- Fe9S10 (at 546 nm, pyrrhotite, hexagonal, along c): reflectance (measured) 39.2 %
- Cd (at 410 nm): reflectance (measured) 78 %
- Cr (film, at 4000 nm, electroplated): reflectance (measured) 88 %
- Se (at 1000 nm, crystalline): reflectance (measured) 31 %
- Cu2O (Pn-3m, at 546 nm, cuprite): reflectance (measured) 26 %
- Ag (film, at 400 nm, freshly evaporated mirror coating): reflectance (measured) 94.8 %
- BaF2 (at 47000 nm, reststrahlen peak maximum, 298 K): reflectance (measured) 95 %
- Ag (at 2000 nm, polished surface): reflectance (measured) 98 %
- Au (at 589 nm): reflectance (measured) 85.1 %
- PbS (at 50000 nm, galena, natural crystal): reflectance (measured) 61 %
- Cu2Pd3Se4 (P21/c, at 650 nm, jagueite, R2, in air): reflectance (measured) 52 %
- Cr (at 579 nm): reflectance (measured) 70 %
- FeV2O4 (coulsonite, visible light): reflectance (measured) 25 %
- Ag3SbS3 (at 540 nm, pyrargyrite, maximum): reflectance (measured) 34 %
- Ge (at 826.6 nm, derived from ellipsometric dielectric constants): reflectance (measured) 41.9 %
- PbFe4O7 (P312, at 589 nm, plumboferrite, higher of two polarisations): reflectance (measured) 24.3 %
- Zr (at 9000 nm, polished surface): reflectance (measured) 94 %
- PbTe (at 470 nm, altaite): reflectance (measured) 70 %
- Pb5Sb8S17 (C2/c, at 640 nm, plagionite, R2, higher reflectance of anisotropic section): reflectance (measured) 38.3 %
- Co (at 1000 nm, polished, near-normal incidence): reflectance (measured) 67.5 %
- CaWO4 (scheelite, polished section, visible light): reflectance (measured) 10 %
- Cu3AsS4 (enargite, white light, natural mineral, mean value): reflectance (measured) 26.5 %
- Si (at 500 nm, crystalline, typical value, 298 K): reflectance (measured) 36 %
- Zn (P63/mmc, at 1010 nm, hcp): reflectance (measured) 53.3 %
- LiNbO3 (at 647 nm, mainly polished surfaces, 298 K): reflectance (measured) 16 %
- Ni18Bi3AsS16 (at 470 nm, arsenohauchecornite, tetragonal, R2, higher of two polarised values): reflectance (measured) 43 %
- Al (film, at 850 nm, approximate, at reflectance minimum): reflectance (measured) 85 %
- Ag (at 385 nm, freshly prepared polished mirror): reflectance (measured) 81.4 %
- Au (at 260 nm): reflectance (measured) 35.6 %
- Mg (at 7000 nm, polished, near-normal incidence): reflectance (measured) 91 %
- Sn (film, at 101.6 nm, evaporated on glass, near-normal incidence, 298 K): reflectance (measured) 23.4 %
- GaAs (at 8266 nm): reflectance (measured) 28 %